compound & method & resistivity [μΩ cm] \\
\hline
Mo (approximate) & experiment & 5 \\
Ag (293 K) & experiment & 1.7 \\
Al (conductivity, 99% pure, 273 K) & experiment & 2.56 \\
Au (electrical conductivity) & experiment & 2.3 \\
Nb2Al & experiment & 137.9 \\
NiCo2S4 (Fd-3m, spinel, 298 K) & experiment & 800 \\
Ag0.397Pd0.603 (polycrystal, annealed) & experiment & 42 \\
Ag (conductivity, bulk) & experiment & 1.59 \\
W (293 K) & experiment & 6 \\
ThC2 (monoclinic) & experiment & 30 \\
MgZn2 (polycrystal, electrical conductivity, deformed sample, 313 K) & experiment & 18.975 \\
Dy (hcp, 298 K) & experiment & 92.6 \\
U (α, along c, 273 K) & experiment & 26.2 \\
RuO2 (298 K) & experiment & 40 \\
Sn (bulk, 293 K) & experiment & 11.5 \\
C8Rb (electrical conductivity, graphite intercalation compound, in the basal plane, 300 K) & experiment & 10 \\
Al (given as conductivity, 298 K) & experiment & 2.86 \\
Sn (film, electrodeposited from fluosilicic acid bath) & experiment & 12 \\
Cu0.796Pd0.204 (polycrystal, 293 K) & experiment & 17.01 \\
Pd (Fm-3m, fcc) & experiment & 9.8 \\
Ag (99.999% pure or purer, bulk, total resistivity, 500 K) & experiment & 2.875 \\
Au (given as conductivity, 273 K) & experiment & 2.06 \\
Cu (bulk metal standard value, 293 K) & experiment & 1.68 \\
Pu (293 K) & experiment & 146.1 \\
Pt (film, thin film) & experiment & 18 \\
Gd (at normal temperature, along c) & experiment & 122 \\
Cd (hexagonal, mean over crystal directions, 273 K) & experiment & 6.73 \\
Sc (298 K) & experiment & 56.2 \\
Ce (200 K) & experiment & 67 \\
Pt0.801W0.080Re0.039Ni0.062Cr0.018 (solid-solution alloy, composition converted from wt%) & experiment & 80.3 \\
Cd (293 K) & experiment & 7.6 \\
Mg (printed as electrical conductivity, 273 K) & experiment & 3.94 \\